compound	unit cell (measured)
Ni5.68SiSe2 (tetragonal)	a = 3.576 Å, c = 18.339 Å
Mn3P (I-4, Fe3P type)	c = 4.608 Å
PrO (Fm-3m, rock salt, phase prepared at high pressure)	a = 5.031 Å
Mn0.72Pb10.97Sb11.31S25.31Cl4.69O (monoclinic)	a = 37.48 Å, b = 4.118 Å, c = 18.167 Å
DyOCl (P4/nmm, PbFCl type)	c = 6.602 Å
CsHgBr3 (perovskite, distorted perovskite, multiple cell)	a = 11.54 Å, b = 11.54 Å, c = 11.54 Å
K2Pb(SO4)2 (palmierite)	c = 20.71 Å
TeO2 (tellurite)	a = 5.607 Å, b = 12.034 Å, c = 5.463 Å